Measured properties

Measurements on NaV3(OH)6(SO4)2 (R-3m) yield a Curie-Weiss temperature of 53 K.

Measurements on UGaNi (polycrystal, modified Curie-Weiss fit) yield a Curie-Weiss temperature of 40.5 K.

By experiment, one obtains for TbCuAl (Fe2P type) a Curie-Weiss temperature of 42 K.

Measurements on La0.6667Ca0.3333MnO3 (polycrystal) yield a Curie-Weiss temperature of 255 K.